In the laboratory, Cu6As4S9 (P1, sinnerite, synthetic, calculated from cell) shows a density of 4.5 g/cm³.

According to lab measurements, TiF4 (293.7 K) has a density of 2.8 g/cm³.

In the laboratory, MnWO4 (P2/c, powder, NiWO4 type, X-ray density, 298 K) shows a density of 7.2 g/cm³.

According to lab measurements, Al(OH)3 (gibbsite (α), triclinic) has a density of 2.4 g/cm³.

According to lab measurements, Cu2SnS3 (tetragonal) has a density of 4.7 g/cm³.

According to lab measurements, Mg5(CO3)4(OH)2(H2O)4 (P21/c, hydromagnesite) has a density of 2.3 g/cm³.

In the laboratory, BN (w-BN, wurtzite-like) shows a density of 3.5 g/cm³.

According to lab measurements, NaFeO2 (Pna21, β, orthorhombic, calculated from X-ray cell) has a density of 3.4 g/cm³.

In the laboratory, Fe2(TeO3)3(H2O)2 (emmonsite, given as specific gravity) shows a density of 4.5 g/cm³.

According to lab measurements, Ga2Sn2S5 (orthorhombic, from X-ray cell) has a density of 4.2 g/cm³.

In the laboratory, KMgCl3(H2O)6 (carnallite, 298 K) shows a density of 1.6 g/cm³.

In the laboratory, Ir3Si4 (Pnma, powder, Rh3Si4 type) shows a density of 11 g/cm³.

According to lab measurements, Cr2O3 (theoretical density) has a density of 5.2 g/cm³.

In the laboratory, CaAl2Si2O8 (anorthite) shows a density of 2.8 g/cm³.

According to lab measurements, Ca5H2(AsO4)4(H2O)9 (ferrarisite) has a density of 2.6 g/cm³.

In the laboratory, Mg (solid at the melting point, 922 K) shows a density of 1.6 g/cm³.